Experimental results

When Li (bcc, 298 K) is measured, the density is 0.54 g/cm³.
When Co (cubic) is measured, the density is 8.79 g/cm³.
Researchers measured KSr2I5 (Eu-doped) and found that its density is 4.39 g/cm³.
When Po (at STP) is measured, the density is 9.32 g/cm³.
When TiO2 (anatase, white pigment) is measured, the density is 3.88 g/cm³.
Researchers measured HgS (hypercinnabar, measured specific gravity) and found that its density is 7.43 g/cm³.
When LiMnPO4 (Pnma, lithiophilite, olivine type, measured specific gravity, natural mineral) is measured, the density is 3.34 g/cm³.
When Ag (288 K) is measured, the density is 10.369 g/cm³.
Researchers measured (CaO)4(Al2O3)(H2O)13 (β) and found that its density is 2.02 g/cm³.
When Fe (Im-3m, polycrystal, α (bcc), calculated from X-ray unit cell, 298 K) is measured, the density is 7.875 g/cm³.
When HgS (cinnabar, given as specific gravity) is measured, the density is 8.1 g/cm³.
Researchers measured Ce2SiO4Se (orthorhombic, 153 K) and found that its density is 6.01 g/cm³.
When BaF2(HF)4.5 is measured, the density is 2.947 g/cm³.
Researchers measured Cr(OH)SO4(H2O) (Cc) and found that its density is 2.8 g/cm³.
When LaCl3 (298 K) is measured, the density is 3.84 g/cm³.
Researchers measured K (200 K) and found that its density is 0.873 g/cm³.
When Sr2(B5O8(OH))2B(OH)3(H2O) (veatchite-A, measured specific gravity) is measured, the density is 2.73 g/cm³.
When Si3N4 (ceramic, hot-pressed with 1% MgO, 298 K) is measured, the density is 3.21 g/cm³.
Researchers measured FeSO4 (orthorhombic, 298 K) and found that its density is 3.65 g/cm³.
When Nb2O5 is measured, the density is 4.47 g/cm³.
When Ba(Mn0.5Nb0.5)O3 (perovskite-type) is measured, the density is 6.323 g/cm³.
Researchers measured BaTiO3 (tetragonal perovskite) and found that its density is 6.08 g/cm³.
When NH2SO3H (orthorhombic, 298 K) is measured, the density is 2.126 g/cm³.
When Sb (rhombohedral, 298 K) is measured, the density is 6.688 g/cm³.